Reported measurements

Researchers measured ErAl1.7Ni0.3 and found that its saturation moment per atom is 2.2 μB.

When BaFe12O19 (M-type hexaferrite, 0 K) is measured, the saturation moment per atom is 0.62 μB.

Researchers measured Fe1.6Ga1.4O4 (spinel, slowly cooled) and found that its saturation moment per atom is 0.53 μB.

Researchers measured Cu2MnAl (Heusler) and found that its saturation moment per atom is 0.88 μB.

When Co2FeGe (Fm-3m, L2_1) is measured, the saturation moment per atom is 1.4 μB.

When Fe2.875Cr0.125Al0.5Si0.5 (spontaneous magnetisation, 10 K) is measured, the saturation moment per atom is 1.2 μB.

Researchers measured Sm3Fe5O12 (Ia-3d, garnet) and found that its saturation moment per atom is 0.23 μB.

When Fe0.898Au0.102 is measured, the saturation moment per atom is 2 μB.